Reported measurements

## Pb2As2S5
Lab-measured results
band gap: 1.4 eV

## GaSb (direct, 300 K)
Lab-measured results
band gap: 0.7 eV

## NaNbO3 (photoconductivity)
Lab-measured results
band gap: 3.4 eV

## CdTe (F-43m, zincblende, 300 K)
Lab-measured results
band gap: 1.5 eV

## AlN (P63mc, wurtzite, direct, low temperature)
Lab-measured results
band gap: 6.1 eV

## AgNb7O18
Lab-measured results
band gap: 2.8 eV

## B (R-3m, polycrystal, beta-rhombohedral, thermal gap from conductivity slope (Eg/2kT), extrapolated to 0 K, intrinsic electrical conductivity)
Lab-measured results
band gap: 1.4 eV

## Ga0.65Al0.35As (at direct-indirect crossover composition, 300 K)
Lab-measured results
band gap: 1.9 eV

## HgS (α)
Lab-measured results
band gap: 2.0 eV

## SrTiO3 (Al-doped)
Lab-measured results
band gap: 3.2 eV

## La2O3 (film, XPS)
Lab-measured results
band gap: 6.4 eV

## EuO (Fm-3m, B1 (NaCl))
Lab-measured results
band gap: 1.2 eV

## FeSi2 (Cmce, β, indirect, p-type, extrapolated to 0 K, exciton binding energy of 12.6 meV assumed, optical absorption, 0 K)
Lab-measured results
band gap: 0.8 eV

## Al0.48In0.52As (F-43m, zincblende, direct, 300 K)
Lab-measured results
band gap: 1.4 eV

## GaN (F-43m, zincblende, direct, extrapolated to 0 K, 0 K)
Lab-measured results
band gap: 3.2 eV

## CsGaGeS4 (triclinic)
Lab-measured results
band gap: 3.0 eV

## CdTe (film, as deposited)
Lab-measured results
band gap: 1.5 eV

## YTiO3 (Pnma, orthorhombic perovskite, Mott gap)
Lab-measured results
band gap: 1.0 eV

## Cu1.87Ba6Zn1.06Sn4S16 (cubic)
Lab-measured results
band gap: 2.5 eV

## AlAs (indirect, 4 K)
Lab-measured results
band gap: 2.4 eV

## CdMoTeO6 (tetragonal)
Lab-measured results
band gap: 3.6 eV

## InN (film, direct, approximate value, 298 K)
Lab-measured results
band gap: 0.7 eV

## PbSe (direct, at L, optical absorption, 298 K)
Lab-measured results
band gap: 0.3 eV

## ZrS2 (n-type)
Lab-measured results
band gap: 1.7 eV

## In0.83Ga0.17As (298 K)
Lab-measured results
band gap: 0.5 eV

## CsInSnS4 (β, cubic)
Lab-measured results
band gap: 2.9 eV

## SnS (film, orthorhombic, indirect, chemical bath deposited at 35 °C)
Lab-measured results
band gap: 1.1 eV

## C60 (film, transport gap from band onsets, corrected for instrumental broadening, UPS and IPES)
Lab-measured results
band gap: 2.5 eV

## Y3In2Ga3O12 (powder, Cr3+-doped phosphor host)
Lab-measured results
band gap: 5.0 eV

## Mg0.34Zn0.66O (P63mc, film, wurtzite)
Lab-measured results
band gap: 4.0 eV

## ZnO (film, anodic oxide on Zn, n-type)
Lab-measured results
band gap: 3.2 eV

## CdS (bulk)
Lab-measured results
band gap: 2.4 eV